Laboratory data

- PbSe (band edge, L valley, T <= 8 K, transverse): hole mass (lab-measured) 0.034 m_e
- Bi2Te3 (R-3m, pocket principal axis m2): hole mass (lab-measured) 0.44 m_e
- Si: hole mass (lab-measured) 0.58 m_e
- Ga0.47In0.53As (bulk, lattice matched to InP, heavy holes): hole mass (lab-measured) 0.47 m_e
- Pb0.94Mn0.06Se (Fm-3m, 4.8e+20 carriers per cm³, NaCl type, conductivity effective mass, p-type, approximate, 77 K): hole mass (lab-measured) 0.44 m_e
- PbS (4 K): hole mass (lab-measured) 0.09 m_e
- PbSe (from low-temperature measurements, longitudinal): hole mass (lab-measured) 0.068 m_e
- Sb2Te3 (R-3m, trigonal, density-of-states): hole mass (lab-measured) 0.34 m_e
- PbSe (300 K): hole mass (lab-measured) 0.34 m_e
- Ge (Fd-3m, diamond, effective average): hole mass (lab-measured) 0.37 m_e
- Cu2O (split-off): hole mass (lab-measured) 0.69 m_e
- PbTe (Fm-3m, rock-salt, transverse): hole mass (lab-measured) 0.02 m_e